Experimental results

compound	bond length (measured) [Å]
Al2O3 (α, average octahedral distance, for Al-O)	1.92
CuAgS (stromeyerite, linear Ag site, shortest, for Ag-S)	2.44
LaOF (P4/nmm, β, for La-F)	2.618
CoSn (P6/mmm, CoSn type (hP6), for Co-Co)	2.64
Tl2Ba2CuO6 (I4/mmm, tetragonal Tl-2201, annealed in N2, quenched from 873 K, Tc 85 K, slightly oxygen deficient, for Tl-O)	1.93
Nb6F15 (cubic, centrifugal F, for Nb-F)	2.11
Sn (Fd-3m, α (grey), for Sn-Sn)	2.81
P (P-1, white, β (P4), for P-P, 158 K)	2.209
SbITe (for Sb-I)	3.22
NaCaAlSi2O7 (melilite, mean of four bonds, tetrahedral Al site T1, for Al-O)	1.762
La2O2SO4 (C2/c, powder, monoclinic C2/c, shortest of several RE-O distances, for La-O)	2.33
Zr (hcp, average of the two near-neighbour distances, for Zr-Zr, 298 K)	3.19
Tl3PO4 (P63, for Tl-O)	2.529
SiC (four-coordinate structure, for Si-C)	1.88
La1.5Ba1.5Cu3O7.33 (P4/mmm, ceramic, tetragonal, La(2)-O(2), fully occupied O site, for La-O, 298 K)	2.504
Zn3P2 (tetragonal, shortest of four distances, for Zn-P)	2.35